compound & method & Curie-Weiss temperature [K] \\
\hline
CuSO4 & experiment & -78 \\